Laboratory data

In the laboratory, SbSI (against BaSnO3 (121Sn source), for Sb, 77 K) shows an isomer shift of -15 mm/s.

According to lab measurements, RbI (129I, relative to ZnTe source, for I, 80 K) has an isomer shift of -0.43 mm/s.

In the laboratory, Sb2O3 (relative to CaSnO3 source at room temperature, for Sb, 77 K) shows an isomer shift of -11 mm/s.

According to lab measurements, (NH4)2TeI6 (against 125I/Cu, for Te, 80 K) has an isomer shift of 1.5 mm/s.

In the laboratory, Fe0.95C0.05 (martensite, against α-Fe; Fe next-nearest neighbour to octahedral C, for Fe) shows an isomer shift of -0.01 mm/s.

According to lab measurements, Fe2F5(H2O)2 (Fe2+ site, relative to metallic iron at RT, for Fe, 293 K) has an isomer shift of 1.3 mm/s.

According to lab measurements, Cu2HgSnS4 (relative to BaSnO3 source, for Sn) has an isomer shift of 1.4 mm/s.

According to lab measurements, Fe5C2 (powder, χ-carbide, site I, relative to alpha-Fe, in used catalyst, for Fe, 295 K) has an isomer shift of 0.27 mm/s.

According to lab measurements, FeN0.105 (austenite (fcc), vs α-Fe at RT; Fe with 2 N in first shell, m in second; ordered-structure fit, for Fe) has an isomer shift of 0.26 mm/s.

In the laboratory, Sm2Fe17N2.6 (6c site, relative to room-temperature alpha-iron, for Fe, 85 K) shows an isomer shift of 0.28 mm/s.

In the laboratory, K2SnF6 (relative to β-Sn, for Sn) shows an isomer shift of -3.1 mm/s.

In the laboratory, FeS2 (Pnnm, marcasite, relative to stainless steel, for Fe) shows an isomer shift of 0.38 mm/s.

According to lab measurements, Fe0.0018WO3 (relative to Fe metal, for Fe, 300 K) has an isomer shift of 1.2 mm/s.

According to lab measurements, NaTaO3 (powder, relative to Ta metal, 6.2 keV 181Ta resonance, for Ta) has an isomer shift of -13 mm/s.

According to lab measurements, EuNi4B (relative to EuF3, for Eu) has an isomer shift of 2.3 mm/s.

According to lab measurements, SbCl3 (relative to 121SnO2; centre shift, including second-order Doppler term, for Sb, 78 K) has an isomer shift of -14 mm/s.

In the laboratory, Fe(NO3)2(NH3)6 (relative to iron metal, for Fe, 298 K) shows an isomer shift of 1 mm/s.

In the laboratory, Cr (against 310 stainless steel; dilute Fe solute in host, for Fe, 298 K) shows an isomer shift of -0.05 mm/s.

According to lab measurements, Eu0.8Gd0.2FeO3 (against alpha-Fe, for Fe, 298 K) has an isomer shift of 0.31 mm/s.

In the laboratory, KFeF4 (relative to Pd(57Co) at liquid N2 temperature, for Fe, 300 K) shows an isomer shift of 0.14 mm/s.

According to lab measurements, XeF2 (solid, relative to Xe hydroquinone clathrate, for Xe, 4.2 K) has an isomer shift of 0.1 mm/s.

According to lab measurements, FeTiO3 (relative to bcc alpha-Fe, for Fe) has an isomer shift of 1.1 mm/s.

According to lab measurements, Ba0.3Nd0.7CoO3 (pseudocubic, high-energy line, 57Co-doped sample as source, against 310 stainless steel, for Fe, 477 K) has an isomer shift of 0.29 mm/s.

In the laboratory, FeCl2(H2O)2 (relative to iron metal, for Fe, 100 K) shows an isomer shift of 1.1 mm/s.